compound & method & microindentation hardness [kgf/mm²] \\
\hline
LaSi2 & experiment & 476 \\
Ga2Se3 (20 g load) & experiment & 316 \\
TiSi2 (orthorhombic) & experiment & 892 \\
Mn (film, electrodeposited, glycerol addition agent) & experiment & 535 \\
Cr3C2 (50-200 g load) & experiment & 1300 \\
ZrC (load 30 g) & experiment & 2925 \\
Mo (film, electrodeposited, fused fluoride bath) & experiment & 187 \\
ZrB2 (P6/mmm, C32) & experiment & 2250 \\
ZnSnAs2 & experiment & 455 \\
Nb2N (load 50 g) & experiment & 1720 \\
AgAlTe2 (10 and 20 g loads) & experiment & 149 \\
Ta4.5Si (hexagonal) & experiment & 1100 \\
Bi2S3 (bismuthinite, natural mineral, mean value) & experiment & 107 \\
TiC0.96 (polycrystal, approximate value, hot pressed, 6% porosity) & experiment & 3000 \\
TaC (face-centred cubic) & experiment & 1790 \\
Al2O3 (R-3c, α, corundum, on plane parallel to optic axis) & experiment & 2140 \\
Cr7C3 (load 200 g) & experiment & 1882 \\
ZnGeAs2 (I-42d, chalcopyrite) & experiment & 700 \\
WSi2 (tetragonal) & experiment & 1074 \\
Hf (iodide-refined bar, from briquettes, average) & experiment & 224 \\
TiC0.72 (load 50 g) & experiment & 2310 \\
Mo2B5 (along c) & experiment & 1960 \\
VC (50 g load, 293 K) & experiment & 2950 \\
RhBi (10 g load, mean value) & experiment & 410 \\